compound & method & unit cell \\
\hline
Mn (β, complex cubic, 298 K) & experiment & a = 6.314 Å \\
NaBr (Fm-3m, NaCl structure, 298 K) & experiment & a = 5.973 Å \\